Experimental results

## Al2SiO5 (andalusite, Reuss average from single-crystal constants)
Measured results
shear modulus: 97.7 GPa

## ZrMo2 (Fd-3m, polycrystal, C15 Laves, sample with 5% Mo, corrected for porosity)
Measured results
shear modulus: 66.1 GPa

## Pt
Measured results
shear modulus: 64.3 GPa

## Cu (annealed)
Measured results
shear modulus: 46.4 GPa